Researchers measured NbO (ordered defect NaCl type) and found that its superconducting temperature is 1.5 K.